Experimental results

compound & method & refractive index \\
\hline
CdS (at 630 nm) & experiment & 2.48 \\
CaSO4(H2O)2 (C2/c, at 589 nm, gypsum, least principal value) & experiment & 1.519 \\
(NH4)2Ni(SO4)2(H2O)6 (at 589 nm, monoclinic, middle principal value) & experiment & 1.501 \\
FeAsO4(H2O)2 (at 589 nm, scorodite, greatest principal value) & experiment & 1.797 \\
NiO (Fm-3m, NaCl type) & experiment & 2.37 \\
CaF2 (Fm-3m, at 3800 nm, fluorite) & experiment & 1.411 \\
KCa4F(Si4O10)2(H2O)8 (at 589 nm, apophyllite, in the basal plane) & experiment & 1.535 \\
ZnGeP2 (at 12000 nm, along c, 300 K) & experiment & 3.0949 \\
Mg2(UO2)(CO3)3(H2O)18 (P21/c, at 589 nm, bayleyite, greatest principal value) & experiment & 1.5 \\
NH4IO3 (III, orthorhombic, along b, 298 K) & experiment & 1.785 \\
LiNbO3 (wavelength not stated explicitly, along c) & experiment & 2.208 \\
KH2PO4 & experiment & 1.5 \\
Na2ZrO3 (at 589 nm, greatest principal value) & experiment & 1.8 \\
GaAs (F-43m, at 900 nm, zincblende, approximate) & experiment & 3.6 \\
GaP (at 600 nm) & experiment & 3.3495 \\
CaF2 (at 1179 nm) & experiment & 1.428 \\